{"formula": "CaAlSiN3 (orthorhombic)", "source": "measured", "unit cell": "c = 5.057 Å"}
{"formula": "RbCdF3 (Pm-3m, cubic perovskite)", "source": "measured", "unit cell": "a = 4.399 Å"}
{"formula": "Er2Ni21.8B6.3 (Fm-3m, 298 K)", "source": "measured", "unit cell": "a = 10.637 Å"}
{"formula": "KMoP2O7 (NaFeP2O7 (I) type)", "source": "measured", "unit cell": "a = 7.375 Å, b = 10.348 Å, c = 8.351 Å"}
{"formula": "Ca3Co3.9Ru0.1O9 (ceramic, misfit-layered, b1 of two misfit sublattices, nominal composition)", "source": "measured", "unit cell": "b = 4.569 Å"}
{"formula": "MnO2 (γ)", "source": "measured", "unit cell": "a = 13.7 Å, b = 2.867 Å, c = 4.46 Å"}
{"formula": "Pd5In2P2 (α, tetragonal)", "source": "measured", "unit cell": "a = 5.921 Å, c = 8.158 Å"}
{"formula": "SnSb2Te4 (hexagonal)", "source": "measured", "unit cell": "a = 4.31 Å, c = 41.7 Å"}
{"formula": "Li2(UO2)3(SeO3)2O2(H2O)6 (P21/c setting)", "source": "measured", "unit cell": "a = 7.521 Å, b = 7.007 Å, c = 17.328 Å"}
{"formula": "Fe9B2P (P42/n, Ti3P type)", "source": "measured", "unit cell": "a = 8.812 Å, c = 4.375 Å"}
{"formula": "MnO2 (Fd-3m, spinel (λ))", "source": "measured", "unit cell": "a = 8.029 Å"}
{"formula": "CeGa2 (P6/mmm, AlB2 type)", "source": "measured", "unit cell": "a = 4.32 Å, c = 4.34 Å"}
{"formula": "EuFBr (P4/nmm, matlockite type (PbFCl))", "source": "measured", "unit cell": "a = 4.216 Å, c = 7.304 Å"}
{"formula": "(NH4)2Sn(S2O7)3 (trigonal, 153 K)", "source": "measured", "unit cell": "a = 9.926 Å, c = 11.049 Å"}
{"formula": "K2WO4 (monoclinic)", "source": "measured", "unit cell": "a = 12.38 Å, b = 6.117 Å, c = 7.554 Å"}
{"formula": "Ni3Ta (polycrystal, orthorhombic, phase within multiphase Ni-Al-Ta alloy, dissolves about 2-3 at.% Al)", "source": "measured", "unit cell": "b = 4.194 Å"}
{"formula": "Ta2O5 (ceramic, L-Ta2O5, orthorhombic, furnace sintered)", "source": "measured", "unit cell": "a = 6.198 Å, b = 40.29 Å, c = 3.888 Å"}
{"formula": "Sr2YbSbO6 (tetragonal)", "source": "measured", "unit cell": "a = 8.19 Å, c = 8.176 Å"}
{"formula": "Cu9Fe8S16 (I-43m, talnakhite)", "source": "measured", "unit cell": "a = 10.59 Å"}
{"formula": "Gd2(OH)4SO4 (powder)", "source": "measured", "unit cell": "a = 13.876 Å, b = 3.658 Å, c = 6.284 Å"}
{"formula": "HgAl2S4 (Fd-3m, spinel, metastable high-pressure phase)", "source": "measured", "unit cell": "a = 10.28 Å"}
{"formula": "Fe2(SO4)3(H2O)7.25 (kornelite)", "source": "measured", "unit cell": "a = 14.3 Å, b = 20.12 Å, c = 5.425 Å"}
{"formula": "YbBa2Cu3O6.01 (tetragonal, annealed under vacuum at 450 C)", "source": "measured", "unit cell": "a = 3.841 Å, c = 11.828 Å"}
{"formula": "Mg(NH3)6(BF4)2 (J1_1 (K2PtCl6 type))", "source": "measured", "unit cell": "a = 11.36 Å"}
{"formula": "SiO2 (coesite)", "source": "measured", "unit cell": "a = 7.135 Å, b = 12.372 Å, c = 7.173 Å"}
{"formula": "ZnV2O6", "source": "measured", "unit cell": "a = 9.242 Å, b = 3.526 Å, c = 6.574 Å"}
{"formula": "Nd4InSbSe9 (tetragonal)", "source": "measured", "unit cell": "a = 10.478 Å, c = 29.038 Å"}
{"formula": "CaSiO3 (wollastonite-3A)", "source": "measured", "unit cell": "a = 23.2 Å, b = 7.3 Å, c = 7.06 Å"}
{"formula": "NiAl2O4 (Fd-3m, spinel, quenched from 1473 K)", "source": "measured", "unit cell": "a = 8.051 Å"}
{"formula": "Cu5FeS4 (Fm-3m, bornite, cubic)", "source": "measured", "unit cell": "a = 10.94 Å"}
{"formula": "Rb (α, cI2, 298 K)", "source": "measured", "unit cell": "a = 5.703 Å"}
{"formula": "Te (hexagonal)", "source": "measured", "unit cell": "a = 4.457 Å, c = 5.927 Å"}